Experimental results

V (enthalpy of sublimation at 298 K, 298 K) by measurement -> cohesive energy 5.3352 eV per atom
P (0 K) by measurement -> cohesive energy 3.24 eV per atom